Reported measurements

## MnPt3 (ordered alloy, for Mn, 300 K)
Measured results
ordered moment: 4 μB

## Mn (α, site IV1, noncollinear antiferromagnetic state, Freeman-Watson form factor, for Mn)
Measured results
ordered moment: 0.59 μB

## NaMnAs (P4/nmm, PbFCl type, extrapolated to 0 K, for Mn)
Measured results
ordered moment: 4.01 μB

## HoBa2Cu3O7 (powder, for Ho)
Measured results
ordered moment: 2.8 μB